Laboratory data

compound	ordered moment (experimental) [μB]
URu2Si2 (for U, along c)	0.03
Fe3Al (Fm-3m, D03, the other Fe site, not Fe1, for Fe)	2.14
TbPd2Si2 (helicoidal magnetic order, for Tb, 4.2 K)	7.9
Cr2S3 (R-3, β, Cr II site, for Cr, 4.2 K)	1.36
NpSn3 (Pm-3m, AuCu3 type, for Np)	0.3
CeC2 (for Ce, along [001])	1.7
Mn4N (Pm-3m, powder, corner Mn site, collinear model, for Mn, 77 K)	3.85
La2CuO4 (orthorhombic, vacuum annealed 250 C, TN 200 K, for Cu)	0.38